formula & method & unit cell \\
\hline
Y0.9Pr0.1Ba2Cu3O6.95 & experiment & a = 3.818 Å, b = 3.872 Å, c = 11.62 Å \\
(ZrO2)0.79(Y2O3)0.21 (Fm-3m, cubic fluorite) & experiment & a = 5.198 Å \\
ZnSO4(H2O)7 (orthorhombic) & experiment & a = 11.85 Å, b = 12.09 Å, c = 6.83 Å \\
La2O3 (P63/mmc, hexagonal) & experiment & a = 3.937 Å, c = 6.13 Å \\
Co3W (P63/mmc, D019, Ni3Sn type) & experiment & a = 5.11 Å, c = 4.1 Å \\
SiC (F-43m, zincblende) & experiment & a = 4.34 Å \\
HgBa2CuO4 (tetragonal, unspecified oxygen excess) & experiment & c = 9.509 Å \\
HfS2 (hexagonal) & experiment & a = 3.64 Å \\
CoS (NiAs type) & experiment & a = 3.374 Å, c = 5.17 Å \\
Zn (hexagonal) & experiment & a = 2.665 Å, c = 4.947 Å \\
Na2Pd3O4 (orthorhombic) & experiment & c = 13.175 Å \\
LaRu4P12 (Im-3, filled skutterudite, high-pressure synthesis) & experiment & a = 8.06 Å \\
CsOsO3N & experiment & a = 8.409 Å, b = 7.242 Å, c = 8.089 Å \\
Cu0.5LaTe2 (orthorhombic) & experiment & a = 7.69 Å, b = 8.55 Å, c = 6.29 Å \\
Sm2F(AuF4)5 (P41212) & experiment & a = 8.217 Å, c = 25.716 Å \\
Fe (Fm-3m, fcc, phase stable above 912 C) & experiment & a = 3.65 Å \\